| formula | diffusion coefficient [cm²/s], measured |
|---|---|
| Ba2YCu3O6.226 (chemical diffusion, reduction step, averaged composition, for O, 1173 K) | 1.5e-06 |
| Fe (for C, 1373 K) | 4.5e-07 |
| Ge (self-diffusion, at the melting point, for Ge, 1210 K) | 3e-12 |
| Pr0.3Ce0.35Zr0.35O2 (fluorite, bulk, oxygen-deficient, Pt-loaded catalyst, for O, 973 K) | 4e-14 |
| GaN (Mg+N implanted, gyrotron anneal only, 500 nm below Matano plane, for Mg, 1693 K) | 8.1e-13 |
| PbSe (approximate, for Ni, 973 K) | 1e-10 |
| ZrSiO4 (zircon, natural radiation-damaged crystals, from local fit to measured points, for He, 550 K) | 7.97e-16 |
| Si (amorphous, film, hydrogenated a-Si:H, glow discharge deposited, for Fe, 573 K) | 1e-18 |
| Be (for Au, in the basal plane, 1053 K) | 6.5e-11 |
| (Ca0.9Sr0.1)3Co4O9 (ceramic, tracer D*, oxygen nonstoichiometric (O9+delta), for O, 967 K) | 4.1e-10 |
| Pb (for Ag, 493 K) | 1.5e-08 |
| Li0.1WO3 (film, chemical diffusion coefficient, sol-gel film, for Li) | 1.7e-09 |
| Fe (bcc, for C, 1173 K) | 4e-06 |
| CdTe (self-diffusion, for Cd, 683 K) | 4e-16 |
| Mg0.4Ni1.6SiO4 (olivine, Ni-Mg interdiffusion, for Ni, along c, 1623 K) | 1.4e-11 |
| SiO2 (amorphous, film, for B, 1473 K) | 6e-15 |